Laboratory data

According to lab measurements, K2Ru(CN)5(NO) (centre shift relative to Ru metal, for Ru, 4.2 K) has an isomer shift of -0.06 mm/s.

In the laboratory, ErFe4B (against alpha-Fe, 6i site, for Fe, 77 K) shows an isomer shift of -0.04 mm/s.

According to lab measurements, Te (against Cu(Sb) source at 4.2 K, for Te, 4.2 K) has an isomer shift of 0.228 mm/s.

In the laboratory, FeCr (sigma, relative to alpha-Fe, one of four inequivalent Fe sites, for Fe, 298 K) shows an isomer shift of -0.301 mm/s.

In the laboratory, Sn2S3 (ottemannite, against SnO2; octahedral Sn4+, for Sn, 298 K) shows an isomer shift of 1.1 mm/s.

According to lab measurements, SnCl2(H2O)2 (relative to SnO2, for Sn) has an isomer shift of 3.7 mm/s.

According to lab measurements, CaLaBaCu2.94Fe0.06O7 (P4/mmm, relative to metallic Fe at RT; doublet A, Fe at Cu(1) chain site, fourfold oxygen coordination, for Fe, 298 K) has an isomer shift of 0.104 mm/s.

In the laboratory, YBa2(Cu0.985Fe0.015)3O7 (123, relative to α-Fe; doublet 3, octahedral site, 9% area; oxygen content 7-δ, for Fe, 298 K) shows an isomer shift of 0.36 mm/s.

In the laboratory, Na0.26Ca0.74Al1.74Si2.26O8 (plagioclase, against metallic iron at 295 K, trace Fe2+ at Ca sites, natural sample, for Fe, 295 K) shows an isomer shift of 1.14 mm/s.

In the laboratory, CuFeS2 (powder, chalcopyrite, relative to alpha-iron; in 30 min leach residue, for Fe, 300 K) shows an isomer shift of 0.35 mm/s.

In the laboratory, FeOOH (lepidocrocite (γ), relative to iron metal, for Fe, 297 K) shows an isomer shift of 0.37 mm/s.

According to lab measurements, Mn0.9Fe0.1Te2 (Pa-3, powder, pyrite, vs metallic iron at room temperature, for Fe, 75 K) has an isomer shift of 0.92 mm/s.

According to lab measurements, Fe(H2O)6SiF6 (relative to iron metal, for Fe, 298 K) has an isomer shift of 1.28 mm/s.

According to lab measurements, Fe(NO3)3(H2O)9 (relative to natural iron at room temperature, for Fe, 293 K) has an isomer shift of 0.38 mm/s.

According to lab measurements, Ni0.97Fe0.03Te2 (P-3m1, powder, CdI2 type, vs metallic iron at room temperature, for Fe, 293 K) has an isomer shift of 0.42 mm/s.

In the laboratory, ICl (against 129Te source, for I, 77 K) shows an isomer shift of 1.73 mm/s.

In the laboratory, Fe0.957Ni0.043 (kamacite, relative to α-Fe at 295 K; phase in Bilibino meteorite, for Fe, 295 K) shows an isomer shift of 0.008 mm/s.

In the laboratory, RbFeBr3 (P63cm, powder, relative to iron; same for both Fe sites, for Fe, 1.54 K) shows an isomer shift of 1.2 mm/s.

According to lab measurements, DyCo2Fe2B (2c site, relative to alpha-Fe, for Fe, 85 K) has an isomer shift of -0.014 mm/s.

According to lab measurements, Fe3(PO4)O3 (Fe(III)a site, relative to α-iron, for Fe, 4.2 K) has an isomer shift of 0.311 mm/s.

In the laboratory, RbSbF4 (relative to InSb, for Sb) shows an isomer shift of -4.02 mm/s.

In the laboratory, KFe3FeSi3O10(OH)2 (ferriannite, relative to Fe foil, Fe3+ at T site, for Fe, 298 K) shows an isomer shift of 0.2 mm/s.

According to lab measurements, FeOOH (beta, relative to metallic Fe; magnetically split, for Fe) has an isomer shift of 0.51 mm/s.

According to lab measurements, ZnFe2O4 (Fd-3m, normal spinel, relative to sodium nitroprusside, Fe3+ on B sites, for Fe) has an isomer shift of 0.63 mm/s.

In the laboratory, Sn0.17TaS2 (relative to BaSnO3, for Sn, 300 K) shows an isomer shift of 4.08 mm/s.

In the laboratory, Mg2Sn (119Sn, against BaSnO3 at 300 K, for Sn) shows an isomer shift of 1.905 mm/s.

According to lab measurements, K2Ru(CN)5(NO)(H2O)2 (relative to Ru metal at 4.2 K, for Ru, 4.2 K) has an isomer shift of -0.06 mm/s.

According to lab measurements, (Ca0.98Na0.03)(Mg0.68Al0.16Fe0.10Ti0.04)(Si1.77Al0.23)O6 (C2/c, powder, diopside, Fe3+, against alpha-Fe, for Fe, 295 K) has an isomer shift of 0.35 mm/s.

In the laboratory, Fe2O3 (hematite, relative to metallic iron foil; red pigment in mural fragment, for Fe, 298 K) shows an isomer shift of 0.37 mm/s.

In the laboratory, CaTi0.9Fe0.1SiO5 (titanite, against Fe metal; octahedral Fe3+, 31% of area, for Fe, 298 K) shows an isomer shift of 0.48 mm/s.

According to lab measurements, AlFeF5(H2O)7 (Fe2+ in Fe(OH2)6 octahedra, relative to metallic iron at RT, for Fe, 293 K) has an isomer shift of 1.24 mm/s.

In the laboratory, Fe2GeO4 (relative to stainless steel, second-order Doppler shift included, for Fe) shows an isomer shift of 1.2 mm/s.